Values from experiment

composition, source, ferroelectric Curie temperature [°C]
LiNbO3 (doped with 0.05 wt% Cu), experimental, 1136
Pb(Ti0.54Zr0.46)O3 (with 1% Nd2O3 added), experimental, 350
Pb0.93La0.07Zr0.65Ti0.35O3 (ceramic), experimental, 150
"BaTiO3 (approximate, stress-free bulk, cubic to tetragonal)", experimental, 120
"Pb(Yb0.275Nb0.275Ti0.45)O3 (perovskite, Zn-doped)", experimental, 325
"(PbFe0.5Nb0.5O3)0.53(PbFe0.6667W0.3333O3)0.30(PbMg0.3333Nb0.6667O3)0.17(PbTiO3)0.05 (ceramic, perovskite, with 0.2 wt% Mn oxide)", experimental, 35
KIO3 (perovskite), experimental, 212
K0.95Na0.05Ta0.60Nb0.40O3, experimental, 10.7
Ba2NaNb5O15 (grown from stoichiometric melt), experimental, 580
K0.48Na0.52NbO3 (ceramic), experimental, 420
Ba2Na3YNb10O30, experimental, 220
BaZr0.08Ti0.92O3, experimental, 102